Laboratory data

Researchers measured CdTe (F-43m, (111) face, zincblende, bulk value) and found that its microindentation hardness is 54 kgf/mm².

When ThC (NaCl type, 50-200 g load) is measured, the microindentation hardness is 850 kgf/mm².

Researchers measured ZrN (cubic) and found that its microindentation hardness is 1520 kgf/mm².

Researchers measured NbC (film, deposited at 550 °C) and found that its microindentation hardness is 2300 kgf/mm².

When Mo2C (orthorhombic) is measured, the microindentation hardness is 1500 kgf/mm².

Researchers measured Bi0.158Sb0.842 (polycrystal, solid-solution grain in air-cooled alloy, composition from hardness calibration curve, 298 K) and found that its microindentation hardness is 81 kgf/mm².

When WSi2 (120 g load) is measured, the microindentation hardness is 1430 kgf/mm².

Researchers measured TaSi2 (P6222, C40, 100 g load) and found that its microindentation hardness is 1200 kgf/mm².

Researchers measured NbC (Fm-3m, B1 (rock salt)) and found that its microindentation hardness is 2000 kgf/mm².

Researchers measured Nb3B2 (P4/mbm, D5a, tetragonal, 50 g load) and found that its microindentation hardness is 2060 kgf/mm².

When Ti3N (film, hexagonal ε, nitride layer grown on Ti) is measured, the microindentation hardness is 1500 kgf/mm².

Researchers measured Nb0.946O0.054 (H50, oxygen dissolved in Nb wire) and found that its microindentation hardness is 600 kgf/mm².

When Pd5B2 is measured, the microindentation hardness is 595 kgf/mm².

Researchers measured Ga2Te3 (zinc blende, 20 g load) and found that its microindentation hardness is 237 kgf/mm².

Researchers measured ZrC and found that its microindentation hardness is 2100 kgf/mm².

When WC (ceramic, 50-100 g load, hot-pressed and annealed, WO3 reduced at 1200 C, carbidized at 1800-1850 C) is measured, the microindentation hardness is 2700 kgf/mm².

Researchers measured La2S3 and found that its microindentation hardness is 360 kgf/mm².

When CoSb3 (1.2e+20 carriers per cm³, skutterudite, Ni-doped, n-type, 298 K) is measured, the microindentation hardness is 382 kgf/mm².

When WC is measured, the microindentation hardness is 2200 kgf/mm².

Researchers measured Cr2B and found that its microindentation hardness is 1350 kgf/mm².

Researchers measured Ga2Se3 (defect zinc blende) and found that its microindentation hardness is 310 kgf/mm².

Researchers measured YSi and found that its microindentation hardness is 1110 kgf/mm².

Researchers measured CoSi2 (cubic) and found that its microindentation hardness is 889 kgf/mm².

Researchers measured Nb0.66Ir0.34 and found that its microindentation hardness is 965 kgf/mm².